Te (amorphous) was studied experimentally, and its work function equals 4.95 eV.
TiO (film, polycrystalline) was studied experimentally, and its work function equals 4.7 eV.
B was studied experimentally, and its work function equals 4.45 eV.
Sn was studied experimentally, and its work function equals 4.27 eV.
As measured, UO2 (approximate value) is found to have a work function of 3 eV.
As measured, Nb (polycrystal, from Cs+/I- ion ratio with CsI beam, 1942 K) is found to have a work function of 3.92 eV.
As measured, CaB6 (thermionic) is found to have a work function of 2.9 eV.
As measured, Ta (Richardson value with A = 60 A/cm2/K2) is found to have a work function of 4.07 eV.
As measured, Pd (film, polycrystalline) is found to have a work function of 5.55 eV.
K (approximate, surface state affects value) was studied experimentally, and its work function equals 2.25 eV.
Pt (polycrystal, Richardson plot value, fitted with A) was studied experimentally, and its work function equals 5.32 eV.
As measured, Ti (polycrystal) is found to have a work function of 3.9 eV.